Measured properties

In the laboratory, Ge (initial heat of chemisorption, for O2) shows a heat of adsorption of 543.6 kJ/mol. In the laboratory, C (powder, graphite, isosteric, zero coverage, graphitized carbon black (Carbopack C), for C6H14) shows a heat of adsorption of 49.6 kJ/mol. According to lab measurements, Rh ((100) face, low coverage, for CO) has a heat of adsorption of 121 kJ/mol. According to lab measurements, Pd ((100) face, terrace sites, vicinal 5.6 deg, <110> steps, zero coverage limit, for Xe) has a heat of adsorption of 36.4 kJ/mol. In the laboratory, Si (polycrystal, zero coverage limit, for O2, 298 K) shows a heat of adsorption of 870 kJ/mol. According to lab measurements, Pd ((111) face, initial, low coverage, per O2 molecule, for O2, 300 K) has a heat of adsorption of 205 kJ/mol. In the laboratory, Au (film, single atoms, evaluated from adsorption temperatures, for Cn) shows a heat of adsorption of 52 kJ/mol. According to lab measurements, Pd (mobile adsorption model, hydrogen co-adsorbed, for Rn) has a heat of adsorption of 37 kJ/mol. According to lab measurements, Pt (powder, Pt black, molecular adsorption, for N2) has a heat of adsorption of 18 kJ/mol. In the laboratory, Pt ((100) face, initial heat, low coverage, for C2H4, 300 K) shows a heat of adsorption of 305 kJ/mol. According to lab measurements, Ni ((110) face, desorption activation energy, beta2 state, for H2) has a heat of adsorption of 90 kJ/mol. According to lab measurements, Cr (chemisorption enthalpy, for C2H4) has a heat of adsorption of 427 kJ/mol. In the laboratory, Ta (standard enthalpy, third-law analysis assuming mobile adsorption, for Bk, 1710 K) shows a heat of adsorption of 403 kJ/mol. According to lab measurements, Mn (film, initial heat, polycrystalline evaporated film, for CO) has a heat of adsorption of 326 kJ/mol. According to lab measurements, Al2O3 (δ, zero-coverage, approximate, dehydrated surface, for H2O) has a heat of adsorption of 180 kJ/mol. In the laboratory, Fe4Bi2O9 (powder, but-1-ene on oxide catalyst, for C4H8) shows a heat of adsorption of 71.8 kJ/mol.